Reported measurements

formula & method & transition pressure [GPa] \\
\hline
RuO2 (P42/mnm, powder, rutile, to CaCl2 structure) & experiment & 5 \\
ZrSiO4 (I41/amd, zircon, to reidite, onset on compression, 373 K) & experiment & 18.7 \\
Ba (to Ba-V, 300 K) & experiment & 45 \\
AlN (P63mc, ceramic, wurtzite, to NaCl structure (inferred by analogy), under shock loading) & experiment & 21 \\